Measured properties

TaN (Fm-3m, NaCl type, prepared at high pressure) by measurement -> unit cell a = 4.385 Å
Pt3Sc (Pm-3m, Cu3Au type) by measurement -> unit cell a = 3.954 Å
NbFeB (hexagonal, precipitates in Nd-Fe-B magnets) by measurement -> unit cell a = 6 Å, c = 3.2 Å
Cs2SeCl6 (Fm-3m, cubic) by measurement -> unit cell a = 10.26 Å